Experimental results

| compound | magnetic order, measured |
|---|---|
| FePS3 (monolayer) | antiferromagnetic |
| MnS2 (Pa-3, pyrite, C2) | antiferromagnetic |